Reported measurements

## LiCl (at 2 MHz, 298 K)
Lab-measured results
static permittivity: 11

## BeO (ceramic, microwave substrate)
Lab-measured results
static permittivity: 6.3

## ZnO (300 K)
Lab-measured results
static permittivity: 9

## K0.95Li0.05Ta0.56Nb0.44O3 (unpoled multidomain, heating run, loss tangent 0.080, 298 K)
Lab-measured results
static permittivity: 6390

## Ba3ZnNb2O9 (ceramic, perovskite, annealed in N2, at 9.5 GHz)
Lab-measured results
static permittivity: 41

## NaClO3 (unclamped, at 1 kHz, 301 K)
Lab-measured results
static permittivity: 5.8

## SiO2 (amorphous, fused silica, Corning 7957, at 1 kHz)
Lab-measured results
static permittivity: 3.9

## KH2PO4 (tetragonal, point group -42m, unclamped, in the basal plane)
Lab-measured results
static permittivity: 42

## I2 (component eps22, at 0.05-10 MHz, along b, 298 K)
Lab-measured results
static permittivity: 3

## I2 (50 kHz to 10 MHz, along b, 298 K)
Lab-measured results
static permittivity: 3

## ZnS (polycrystal, Irtran 2, at 8.5-12 GHz)
Lab-measured results
static permittivity: 8

## TiO2 (P42/mnm, ceramic, rutile, at 1 MHz, 351 K)
Lab-measured results
static permittivity: 88